Measured properties

## SiC (ceramic, α, pressureless sintered, about 96-99% dense, with sintering additives)
Experimental results
Young's modulus: 420 GPa

## Ni (film, nanocrystalline coating on Al foam, mean of four positions, line at 45 or 60 deg to interface)
Experimental results
Young's modulus: 219.6 GPa

## Mg (angle as printed, along 0°)
Experimental results
Young's modulus: 50.37 GPa

## PbSe (Fm-3m, rock salt)
Experimental results
Young's modulus: 65.2 GPa

## Pd77.5Cu6Si16.5 (amorphous, melt-spun wire, 100-160 um diameter)
Experimental results
Young's modulus: 90 GPa

## TiB2 (hexagonal, whisker)
Experimental results
Young's modulus: 430 GPa

## Fe80P13C7 (amorphous)
Experimental results
Young's modulus: 121.52 GPa

## BeO (ceramic, sintered)
Experimental results
Young's modulus: 315 GPa

## Ag (293 K)
Experimental results
Young's modulus: 84 GPa

## ZrH1.01 (1200 K)
Experimental results
Young's modulus: 17 GPa

## Al2O3 (R-3c, corundum)
Experimental results
Young's modulus: 400 GPa

## Al2O3 (R-3c, α (corundum), along c, 1273 K)
Experimental results
Young's modulus: 386 GPa

## Al2O3 (whisker, along whisker axis)
Experimental results
Young's modulus: 427 GPa

## Ni (hard temper, typical value, 293 K)
Experimental results
Young's modulus: 219.2 GPa

## Al2O3 (film, α, thermally grown scale on MA956)
Experimental results
Young's modulus: 388 GPa

## Fe (polycrystal, cold-rolled textured sheet, in sheet plane, along 45 deg to rolling direction)
Experimental results
Young's modulus: 202 GPa

## Se (amorphous)
Experimental results
Young's modulus: 9.86 GPa

## Fe (polycrystal, typical average value, 298 K)
Experimental results
Young's modulus: 197 GPa

## Al2O3 (R-3c, polycrystal, α, commercial sol-gel fibre, 80 nm grains)
Experimental results
Young's modulus: 373 GPa

## Ru (P63/mmc, hcp)
Experimental results
Young's modulus: 413 GPa

## Ni (fcc)
Experimental results
Young's modulus: 214 GPa

## WC (hexagonal)
Experimental results
Young's modulus: 720 GPa

## KAlSi3O8 (orthoclase, isotropic mean value for mineral)
Experimental results
Young's modulus: 63.6 GPa

## SiC (ceramic, sintered SSiC)
Experimental results
Young's modulus: 410 GPa

## Be (polycrystal, hot-pressed mirror blank)
Experimental results
Young's modulus: 287 GPa

## B4C (whisker, along whisker axis, 298 K)
Experimental results
Young's modulus: 448 GPa

## Si3N4 (ceramic)
Experimental results
Young's modulus: 317 GPa

## Ag (along [100])
Experimental results
Young's modulus: 43.5 GPa

## Y3Al5O12
Experimental results
Young's modulus: 267.7 GPa

## B (whisker, along its axis)
Experimental results
Young's modulus: 441.3 GPa

## Re (473 K)
Experimental results
Young's modulus: 443 GPa

## Ti (P63/mmc, polycrystal, α, commercially pure grade 1, annealed)
Experimental results
Young's modulus: 102.7 GPa